Laboratory data

## Mo (bcc)
Measured results
elastic constant C12: 176 GPa